Measured properties

formula & method & thermal conductivity [W/(cm K)] \\
\hline
Pb (4.2 K) & experiment & 20 \\
Zr (1000 K) & experiment & 0.24 \\
Ta (1000 K) & experiment & 0.61 \\
Ge (p-type, about 1e14 cm-3 acceptors, 4 K) & experiment & 8 \\
Ca5(PO4)3(OH) (P63/m, hydroxyapatite) & experiment & 0.01 \\
Ga0.7In0.3As (polycrystal, 700 K) & experiment & 0.032 \\
BeO (524.6 K) & experiment & 0.94 \\
Na0.804WO3 (second run, along [100], 659 K) & experiment & 0.22 \\
Bi2Te3 (tellurobismuthite, lattice part, 298 K) & experiment & 0.015 \\
SiO2 (amorphous, fused silica, 273 K) & experiment & 0.014 \\
UN (94.5% dense sample, corrected to theoretical density, 273.2 K) & experiment & 0.13 \\
Au (fcc, 273 to 373 K) & experiment & 3 \\